{"formula": "TaN (ε, hexagonal B35)", "source": "measured", "superconducting temperature [K]": 1.8}
{"formula": "TlBa2Ca3Cu4O11 (approximate value)", "source": "measured", "superconducting temperature [K]": 108}
{"formula": "AgMo6S8 (Chevrel phase)", "source": "measured", "superconducting temperature [K]": 9}
{"formula": "La1.85Sr0.15CuO4 (optimal stoichiometry)", "source": "measured", "superconducting temperature [K]": 37}
{"formula": "Mo0.02Si0.25V0.73 (Pm-3n, A15)", "source": "measured", "superconducting temperature [K]": 10.4}
{"formula": "HgBa2CuO4 (Hg-1201)", "source": "measured", "superconducting temperature [K]": 98}
{"formula": "Sn (white tin)", "source": "measured", "superconducting temperature [K]": 3.73}
{"formula": "EuBa2Cu3O7 (onset; nominal O7)", "source": "measured", "superconducting temperature [K]": 94}
{"formula": "V3Pt (Pm-3n, A15, highest reported, composition may deviate from 3:1)", "source": "measured", "superconducting temperature [K]": 3.7}
{"formula": "Am (P63/mmc, double hexagonal close-packed)", "source": "measured", "superconducting temperature [K]": 0.8}
{"formula": "Bi2Sr2CuO6 (Bi2201, orthorhombic)", "source": "measured", "superconducting temperature [K]": 9}
{"formula": "HgBa2CuO4 (Hg-1201, highest reported)", "source": "measured", "superconducting temperature [K]": 96}
{"formula": "YBa2Cu3O7 (film, zero resistance, c-axis oriented film on YSZ, oxygen content not determined)", "source": "measured", "superconducting temperature [K]": 84}
{"formula": "PrO0.89F0.11FeAs", "source": "measured", "superconducting temperature [K]": 47}
{"formula": "LiTi2O3.95 (Fd-3m, spinel)", "source": "measured", "superconducting temperature [K]": 11.7}
{"formula": "La1.85Ba0.15CuO4", "source": "measured", "superconducting temperature [K]": 35}